{"formula": "KH2PO4 (high frequency, clamped, in the basal plane)", "source": "experimental", "static permittivity": 44}
{"formula": "Ba2V2O7 (ceramic, microwave frequency, sintered at 950 C)", "source": "experimental", "static permittivity": 7}